Values from experiment

## Zr (P63/mmc, hcp, annealed, 298 K)
Measured results
Vickers hardness: 80 kgf/mm²

## Pd0.9527Ru0.0473 (annealed and quenched single-phase solid solution, approximate)
Measured results
Vickers hardness: 90 kgf/mm²

## Pu2Ge3 (P6/mmm, pseudo AlB2 type)
Measured results
Vickers hardness: 405 kgf/mm²

## Rh (99% purity, 1273 K)
Measured results
Vickers hardness: 52 kgf/mm²